Reported measurements

Si (heavy holes, 300 K) by measurement -> hole mass 0.54 m_e
Si (spherical band approximation, light holes) by measurement -> hole mass 0.17 m_e
SiC (P63mc, 4H, 300 K) by measurement -> hole mass 1 m_e
CuCl (from emission band temperature shift) by measurement -> hole mass 2 m_e